When Al(NO3)3(H2O)9 (298 K) is measured, the formation enthalpy is -898 kcal/mol.